Bandgap
- cadmium thiochromite: 1.6 eV
- Cu2Tl2SnS4: 1.4 eV
- indium(II) sulfide (InS): 1.9 eV
- K2Au4CdS4: 2.79 eV